Laboratory data

As measured, Ti (P63/mmc, α, hexagonal close-packed, along c, 298 K) is found to have a resistivity of 48 μΩ cm. As measured, Cs (electrical conductivity, 273 K) is found to have a resistivity of 17.9 μΩ cm. Zr (293 K) was studied experimentally, and its resistivity equals 40 μΩ cm. As measured, Fe0.942Si0.058 is found to have a resistivity of 50 μΩ cm. As measured, Mo (ideal, residual resistivity subtracted, 295 K) is found to have a resistivity of 5.33 μΩ cm. As measured, Hg (solid) is found to have a resistivity of 21 μΩ cm. Ru (film, thin film, plasma-enhanced ALD at 270 C with NH3) was studied experimentally, and its resistivity equals 12 μΩ cm. As measured, Cu0.284Ni0.716 (30 wt% Cu, 273 K) is found to have a resistivity of 40.19 μΩ cm. Cd (hcp, 293 K) was studied experimentally, and its resistivity equals 7.5 μΩ cm. As measured, Zn (P63/mmc, hcp, along c, 273 K) is found to have a resistivity of 5.59 μΩ cm. As measured, Pt (293 K) is found to have a resistivity of 10.54 μΩ cm. As measured, NbB (298 K) is found to have a resistivity of 64.5 μΩ cm.